Measurements on Al2SiO4F2 (topaz) yield a unit cell of a = 4.65 Å, b = 8.8 Å, c = 8.4 Å.
Measurements on FeCl2(H2O)4 (monoclinic, 298 K) yield a unit cell of a = 5.91 Å, b = 7.17 Å, c = 8.44 Å.